[experimental] KI (300 K): thermal conductivity = 2.1 W/(m K)
[experimental] Pd (99.5% purity, 298 K): thermal conductivity = 71 W/(m K)
[experimental] Pb3Bi2S6 (total, n-type, 720 K): thermal conductivity = 0.67 W/(m K)
[experimental] TaC (ceramic, pressed and sintered, 573 K): thermal conductivity = 34 W/(m K)
[experimental] NaAlSi3O8 (P-1, albite): thermal conductivity = 1.97 W/(m K)
[experimental] Al6Si2O13 (mullite, 1273 K): thermal conductivity = 3.8 W/(m K)
[experimental] CdTe (cubic, 300 K): thermal conductivity = 6.3 W/(m K)
[experimental] Ti (commercially pure metal, 293 K): thermal conductivity = 22 W/(m K)
[experimental] Cs2MoO4 (ceramic, orthorhombic, corrected to full density from 94.9% dense, 800 K): thermal conductivity = 0.5 W/(m K)
[experimental] Cr (298 K): thermal conductivity = 89.9 W/(m K)
[experimental] P (polycrystal, black, 80 K): thermal conductivity = 35 W/(m K)
[experimental] (SnS)1.2(TiS2)2 (polycrystal, lattice part, in-plane direction of sintered sample, in the basal plane, 670 K): thermal conductivity = 0.9 W/(m K)
[experimental] Al2O3 (R-3c, ceramic, corundum, 99.5 wt% alumina, commercial substrate): thermal conductivity = 37.8 W/(m K)
[experimental] Zn4Sb3 (β, approximate value, 298 K): thermal conductivity = 1 W/(m K)
[experimental] Tb (194 K): thermal conductivity = 10 W/(m K)
[experimental] NaCl (sample pressed at 8000 atm, 273 K): thermal conductivity = 7.1 W/(m K)
[experimental] Sc2O3 (Ia-3, bixbyite, undoped, 303 K): thermal conductivity = 16.5 W/(m K)
[experimental] CaO (nonporous, 673 K): thermal conductivity = 9.17 W/(m K)
[experimental] Ni (commercial purity): thermal conductivity = 60.6 W/(m K)
[experimental] Sb2Te3 (film, p-type polycrystalline co-evaporated film, Te-rich by EDX): thermal conductivity = 1.8 W/(m K)
[experimental] TaC (fcc): thermal conductivity = 22 W/(m K)
[experimental] NaClO3 (273 K): thermal conductivity = 1.115 W/(m K)
[experimental] Pt (600 K): thermal conductivity = 73 W/(m K)
[experimental] SiO2 (quartz, at Earth-surface temperature): thermal conductivity = 7.7 W/(m K)
[experimental] Au (listed for metal coatings, 298 K): thermal conductivity = 317 W/(m K)
[experimental] Si: thermal conductivity = 139.4 W/(m K)
[experimental] ZrSiO4 (ceramic, zircon, corrected to zero porosity, 1273 K): thermal conductivity = 4.09 W/(m K)
[experimental] NH4Cl (polycrystal, solid, pressed at 8000 atm, 83 K): thermal conductivity = 10.9 W/(m K)
[experimental] SnSe (lattice part, undoped, along b, 300 K): thermal conductivity = 2.3 W/(m K)
[experimental] C (Fd-3m, diamond, CVD): thermal conductivity = 900 W/(m K)
[experimental] Li2CO3 (solid): thermal conductivity = 1.463 W/(m K)
[experimental] Te (in the basal plane, 300 K): thermal conductivity = 1.97 W/(m K)